## Ca3Br2CBN (orthorhombic)
Experimental results
unit cell: a = 14.443 Å, b = 3.906 Å, c = 11.392 Å